{"formula": "Mo32TiSi67 (I4/mmm, C11b)", "source": "experimental", "unit cell": "a = 3.205 Å, c = 7.856 Å"}
{"formula": "Na4Co3(PO4)2P2O7 (orthorhombic)", "source": "experimental", "unit cell": "a = 18.039 Å, b = 6.52 Å, c = 10.513 Å"}